[experimental] PbS (Fm-3m, galena, approximate): band gap = 0.4 eV
[experimental] Mg2Ge (cubic): band gap = 0.6 eV
[experimental] Ga0.65Al0.35As (approximate, at direct-indirect crossover): band gap = 1.9 eV
[experimental] Ga0.89In0.11As (film): band gap = 1.2 eV
[experimental] TlBr (Pm-3m, CsCl type): band gap = 2.7 eV
[experimental] Ga1.08Bi1.8Fe0.12SbO7 (Fd-3m, pyrochlore): band gap = 2.2 eV
[experimental] CdGa2Se4 (I-4, film, direct, optical absorption): band gap = 2.5 eV
[experimental] PbSe (250 K): band gap = 0.3 eV
[experimental] BN (hexagonal, direct): band gap = 6.0 eV
[experimental] CsGaGeS4 (orthorhombic): band gap = 3.0 eV
[experimental] AlAs (indirect, 298 K): band gap = 2.1 eV
[experimental] Ag7SnP3S12 (monoclinic): band gap = 2.2 eV
[experimental] CdS (direct, 0 K): band gap = 2.6 eV
[experimental] In0.69Ga0.31As0.67P0.33 (lattice-matched to InP): band gap = 0.9 eV
[experimental] C (Fd-3m, diamond, 298 K): band gap = 5.5 eV
[experimental] AgAlSe2: band gap = 2.5 eV